Measured properties

composition, source, melting point [°C]
KVO3, experimental, 520
Pt0.899Ir0.101 (solidus), experimental, 1800
K3Sb2Cl13 (incongruent), experimental, 415
SiCl4, experimental, -70
HfC (cubic), experimental, 3887
ThO2, experimental, 3370
Ga2Se, experimental, 920
Pd5P2 (incongruent (peritectic)), experimental, 860